formula, source, thermal conductivity [W/(m K)]
"SiO2 (quartz, in the basal plane, 298 K)", measured, 5.4
Ti (1500 K), measured, 25
"TiO2 (P42/mnm, rutile, along a, 366 K)", measured, 5.5
ThO2 (cubic), measured, 11
NaF (250 K), measured, 22
Eu (200 K), measured, 15
"ZnS (hexagonal, 150 K)", measured, 70
"BeO (ceramic, 98% BeO, 298 K)", measured, 205
"Al2O3 (ceramic, substrate ceramic)", measured, 18
"Sc (solid at the melting point, 1814 K)", measured, 24
"YB6 (ceramic, total, hot-pressed, 298 K)", measured, 29
Be (250 K), measured, 236
"BeO (ceramic, sample density 2.8 g/cm3, approximate, 1273 K)", measured, 20
Sb (solid at its melting point), measured, 17
"Cu (purity >99.5%, 293 K)", measured, 390
"NbC (ceramic, pressed and sintered, 1200 K)", measured, 44